Experimental results

## Ca4Al2SO10(H2O)12 (trigonal-hexagonal, 298 K)
Measured results
density: 1.95 g/cm³

## Mg3Bi2 (P-3m1, hexagonal)
Measured results
density: 5.94 g/cm³

## KNO3 (Pnma, niter, aragonite structure)
Measured results
density: 2.11 g/cm³

## Al2O3 (R-3c, corundum, sapphire)
Measured results
density: 3.9 g/cm³